Experimental results

As measured, ZnS (wurtzite, direct, T up to about 10 K, 10 K) is found to have a band gap of 3.9 eV. GaP (F-43m, zincblende, indirect, thermal gap, 300 K) was studied experimentally, and its band gap equals 2.2 eV. As measured, Cu2Se is found to have a band gap of 1.4 eV. Cu3DyS3 (P-3, trigonal, conductivity) was studied experimentally, and its band gap equals 1.6 eV. As measured, GaAs (F-43m, zinc blende, direct) is found to have a band gap of 1.4 eV. As measured, Cu2Ba6FeSn4S16 (cubic) is found to have a band gap of 1.2 eV. As measured, AlAs (indirect (X valley), Varshni Eg at 0 K, 0 K) is found to have a band gap of 2.2 eV. GeS (orthorhombic, indirect) was studied experimentally, and its band gap equals 1.6 eV. As measured, SiC (R3m, 15R) is found to have a band gap of 3.0 eV. K0.3MoO3 (single-particle gap 2Delta of charge density wave state) was studied experimentally, and its band gap equals 0.1 eV. As measured, PbGa2S4 (orthorhombic) is found to have a band gap of 2.4 eV. CdS (F-43m, zincblende, direct, 300 K) was studied experimentally, and its band gap equals 2.5 eV. As measured, SmS (Sm 4f to conduction band, thermal) is found to have a band gap of 0.2 eV. As (amorphous, 300 K) was studied experimentally, and its band gap equals 1.2 eV. As measured, Zn0.9Cd0.1Se0.985Te0.015 (film, low temperature, epitaxial layer, photocurrent spectra) is found to have a band gap of 2.6 eV. C (Fd-3m, diamond, approximate) was studied experimentally, and its band gap equals 5.3 eV.